- SrTaO2N (powder, diffuse reflectance onset): optical gap (experimental) 2.1 eV
- In2O3 (bixbyite, onset of strong direct absorption, not the fundamental gap, optical absorption): optical gap (experimental) 3.7 eV
- ZnCr2Se4 (Fd-3m, spinel, optical measurement): optical gap (experimental) 1.28 eV
- Bi12GeO20 (approximate absorption edge): optical gap (experimental) 3.0 eV
- Pr0.6Ca0.4MnO3 (charge-ordered state, approximate, optical conductivity, 10 K): optical gap (experimental) 0.2 eV
- SiC (P63mc, 4H, exciton energy gap, indirect, 2 to 8 K): optical gap (experimental) 3.27 eV
- ZnS (film, cubic, direct, layer in ZnS/CdS bilayer on glass, Tauc plot): optical gap (experimental) 3.68 eV
- Sm2GeSe5: optical gap (experimental) 2.0 eV
- V2O5 (E parallel to c, along c): optical gap (experimental) 2.25 eV
- CaTiO3 (powder, platinized powder, optical absorption edge): optical gap (experimental) 3.5 eV
- AlN (absorption band edge): optical gap (experimental) 6.2 eV
- CsZnErSe3 ((010) face, orthorhombic): optical gap (experimental) 2.63 eV
- Cd0.55Mn0.45Te (low-energy cut-off of photoconductivity, p-type, photoconductivity, 298 K): optical gap (experimental) 2.09 eV
- Hf0.67Ti0.33O2 (amorphous, film, ALD film, direct allowed transition, optical transmittance): optical gap (experimental) 3.93 eV
- NiO (direct, crystalline phase): optical gap (experimental) 3.8 eV
- MoSe2 (monolayer, exfoliated monolayer, photoluminescence peak, photoluminescence): optical gap (experimental) 1.57 eV
- ZnO (film, Al-doped, sputtered 20 min, Tauc plot): optical gap (experimental) 3.25 eV
- GeH0.23 (amorphous, film, extrapolated gap, hydrogenated, sputtered at 410 K, optical absorption): optical gap (experimental) 1.14 eV
- EuO (Fm-3m, rocksalt, 4f-5d absorption edge): optical gap (experimental) 1.1 eV
- Mg2Sn (approximate, 298 K): optical gap (experimental) 0.24 eV
- CaSnO3 (perovskite): optical gap (experimental) 4.44 eV
- NdVO4 (I41/amd, zircon, direct, optical absorption, 298 K): optical gap (experimental) 3.72 eV
- Cr2O3 (film, direct-transition Tauc fit, crystalline CVD film annealed at 500 C, ellipsometry): optical gap (experimental) 3.31 eV
- Zn3In2S6 (hexagonal, 77 K): optical gap (experimental) 2.88 eV
- Cu2O (film, undoped, SILAR-grown): optical gap (experimental) 1.94 eV
- Cu3BiS3 (film, orthorhombic, direct allowed, chemically deposited, annealed at 773 K, Tauc plot): optical gap (experimental) 1.47 eV
- ZrSe2 (P-3m1, C6 (CdI2 type), 298 K): optical gap (experimental) 1.2 eV
- LiBiO3 (diffuse reflectance): optical gap (experimental) 1.7 eV
- C (amorphous, film, diamond-like carbon, pulsed-laser deposited, mixed sp2/sp3): optical gap (experimental) 1.1 eV
- CdTe (F-43m, film, zincblende, Te/Cd/Te trilayer annealed at 723 K, slightly Te-rich, optical absorption): optical gap (experimental) 1.45 eV
- EuTe (optical absorption, 298 K): optical gap (experimental) 2.2 eV
- C (amorphous, film, diamond-like carbon, magnetron sputtered at 1000 W): optical gap (experimental) 1.63 eV